Experimental results

compound, source, unit cell
"Y0.27Al1.60Si10.00O1.88N14.12 (α-sialon (α-Si3N4 type), trigonal)", experimental, "a = 7.79 Å, c = 5.68 Å"
"Ca3La(PO4)3 (I-43d, powder, eulytite)", experimental, a = 9.94 Å
La (γ (bcc)), experimental, a = 4.26 Å
"Pb4Y6Si6O24(OH)2 (apatite, hydrothermally synthesized)", experimental, "a = 9.68 Å, c = 6.86 Å"
S (S6·S10 (monoclinic)), experimental, "a = 19.54 Å, b = 9.43 Å, c = 8.83 Å"
TiGe (orthorhombic), experimental, "a = 3.81 Å, b = 5.23 Å, c = 6.83 Å"
Ca(Mn0.5Re0.5)O3 (orthorhombic perovskite), experimental, b = 7.82 Å
Ce3Br(SiS4)2 (monoclinic), experimental, b = 7.76 Å
"Nd2SnS5 (orthorhombic, axis setting with a > b)", experimental, "a = 11.15 Å, b = 7.78 Å, c = 3.92 Å"
"Li80.7H4.9Na0.4Al86Si106O384 (powder, zeolite X, anhydrous (dehydrated) zeolite, 298 K)", experimental, a = 24.67 Å
Ag2In2SiS6 (monoclinic), experimental, c = 12.12 Å
"Bi2.5Na2.5(NH4)2(SO4)6(H2O) (campostriniite, natural sample, some K replacing NH4)", experimental, "a = 17.75 Å, b = 6.98 Å, c = 18.22 Å"
"TaC (fcc, 298 K)", experimental, a = 4.44 Å
GeAs4Se (monoclinic), experimental, "a = 12.37 Å, b = 6.57 Å, c = 3.59 Å"
"Ru2Si3 (orthorhombic, Pbcn setting)", experimental, "a = 11.06 Å, b = 8.93 Å, c = 5.53 Å"
Lu (hcp), experimental, "a = 3.52 Å, c = 5.57 Å"
La2CuO4 (orthorhombic distorted K2NiF4 type), experimental, c = 13.17 Å
"Ho(Rh0.85Ru0.15)4B4 (I41/acd, LuRu4B4 type)", experimental, "a = 7.48 Å, c = 14.87 Å"
CuInSe2 (zincblende), experimental, a = 5.8 Å
"Zr3S2 (P-6m2, Bh (tungsten carbide type), approximate composition ZrS0.66, S sites randomly vacant)", experimental, "a = 3.43 Å, c = 3.43 Å"
LiSrH3 (inverse perovskite), experimental, a = 3.83 Å
"Tb2Fe3Si5 (P4/mnc, Sc2Fe3Si5 type)", experimental, "a = 10.43 Å, c = 5.48 Å"
"Sn19.3Cu4.7As22I8 (Pm-3n, type I clathrate)", experimental, a = 11.17 Å
"V5Ge3 (I4/mcm, W5Si3 type)", experimental, "a = 9.55 Å, c = 4.83 Å"